## Cr0.25Ni0.45Fe2.3O4 (Fd-3m, spinel, 10 K)
Measured results
saturation moment per atom: 0.3854 μB

## PrCo12B6 (R-3m, SrNi12B6 type, 77 K)
Measured results
saturation moment per atom: 0.295 μB

## Ba2Co2Fe12O22 (Y-type hexaferrite)
Measured results
saturation moment per atom: 0.284 μB

## Fe3O4 (magnetite, saturation moment per formula unit, 0 K)
Measured results
saturation moment per atom: 0.586 μB

## MgRh0.75Fe1.25O4 (Fd-3m, polycrystal, spinel)
Measured results
saturation moment per atom: 0.117 μB

## YFe11TiC0.9
Measured results
saturation moment per atom: 1.55 μB

## YCo5 (P6/mmm, CaCu5 type, along c, 0 K)
Measured results
saturation moment per atom: 1.38 μB

## CuFe2O4 (spinel, saturation moment per formula unit)
Measured results
saturation moment per atom: 0.186 μB

## Cd0.8In0.2Ni0.2Cr1.8S4 (Fd-3m, spinel)
Measured results
saturation moment per atom: 0.656 μB

## Sr2FeMoO6
Measured results
saturation moment per atom: 0.3 μB

## CoFe0.8Ga1.2O4 (spinel, slowly cooled)
Measured results
saturation moment per atom: 0.453 μB

## Rb0.88Mn(Fe(CN)6)0.96(H2O)0.6 (LT phase, 2 K)
Measured results
saturation moment per atom: 0.223 μB